Experimental results

Experiments find that Mg2SiO4 (polycrystal, γ, 300 K) has a heat capacity of 111 J/(mol K).

Experiment gives YbCl2 (298 K) a heat capacity of 83 J/(mol K).